KAlSi3O8 (adularia, typical value for natural gem material) by measurement -> density 2.56 g/cm³
Pt0.875Rh0.125 (298 K) by measurement -> density 20.6 g/cm³
Fe2(MoO4)3(H2O)8 (ferrimolybdite) by measurement -> density 2.99 g/cm³
CdTiO3 (R-3, ilmenite) by measurement -> density 5.8 g/cm³
AlPO4 (P3121, berlinite, 298 K) by measurement -> density 2.618 g/cm³
RbBr (initial density of shock-compression sample) by measurement -> density 3.3 g/cm³
Lu2Pt3Al4 (Pnma, Ce2Ir3Sb4 type, X-ray density) by measurement -> density 10.91 g/cm³
MnSiO3 (rhodonite) by measurement -> density 3.5 g/cm³
Hg3TeCl4 (orthorhombic) by measurement -> density 6.52 g/cm³
TiO2 (P42/mnm, rutile, theoretical density) by measurement -> density 4.25 g/cm³
ZrC (298 K) by measurement -> density 6.55 g/cm³
UBe13 by measurement -> density 4.36 g/cm³